Reported measurements

compound & method & resistivity [μΩ cm] \\
\hline
Al (99% Al, 373 K) & experiment & 4.13 \\